Measured properties

composition	activation energy of diffusion (experimental) [eV]
Ta (bcc, hydrogen dissolved in alpha-TaHn, for H)	0.14
Si (for Al)	3.4
Fe (Im-3m, bcc, for Fe)	2.9
Ge (interstitial diffusion, for Fe)	1.1
Nb (room-temperature region, for H, 298 K)	0.11
CdSe (maximum Se2 pressure, for Se, 973 to 1273 K)	1.6
BeO (in argon, for Be, 1773 to 2033 K)	2.8
CdS (for In, along c, 923 to 1203 K)	2.3
Cu0.69Zn0.31 (α, for Zn)	1.8
Nb (dilute limit, for T)	0.13
Si (without oxidation enhancement, for P)	3.6
Ag (for H, 473 to 1053 K)	0.33
Na (for Na)	0.46
Fe (Im-3m, α (bcc), for C)	0.87
UO2 (intrinsic regime, above 1650 K, for fission gas (Xe, Kr))	3
CdSe (Cd pressure 0.1 atm, for Se, 973 to 1273 K)	4.4